composition & method & bond length [Å] \\
\hline
MoO3 (shortest of three fitted Mo-O shells, about 2 O atoms, for Mo-O) & experiment & 1.69 \\
La0.60Ba0.40MnO3 (perovskite, for Mn-O) & experiment & 1.9548 \\
K2SeO4 (Pnma, phase II, orthorhombic Pnam, Se-O(2), corrected for thermal vibration, for Se-O) & experiment & 1.644 \\
P3N3Cl6 (Pnma, cyclic trimer, orthorhombic, molecular crystal, for P-N) & experiment & 1.581 \\
SbBr3 (α, for Sb-Br) & experiment & 2.5 \\
FeSb (P63/mmc, NiAs type, for Fe-Sb) & experiment & 2.67 \\
Pt (Fm-3m, fcc, stated for (111) surface, for Pt-Pt, 4 K) & experiment & 2.78 \\
Br2 (solid, intramolecular bond in molecular crystal, for Br-Br) & experiment & 2.314 \\
HgI2 (red, four equidistant I neighbours, for Hg-I) & experiment & 2.78 \\
TcCl4 (Pbca, intermediate, bridging Cl parallel to chain, for Tc-Cl) & experiment & 2.38 \\
TiTe2 (CdX2 type, for Ti-Te) & experiment & 2.77 \\
YBa2Cu3O6.64 (Pmmm, orthorhombic, Ba-O(1) bond, for Ba-O) & experiment & 2.748 \\
LiY(PO3)4 (C2/c, shortest Y-O in YO8 polyhedron, for Y-O, 298 K) & experiment & 2.2786 \\
WCl4 (shorter, bonding distance of alternating chain, for W-W) & experiment & 2.688 \\
NaAlSi3O8 (low albite, mean over T1m tetrahedron, Tiburon, for Si-O) & experiment & 1.609 \\
Fe2TiO5 (pseudobrookite, 2 shortest of 6 bonds, for Ti-O) & experiment & 1.96 \\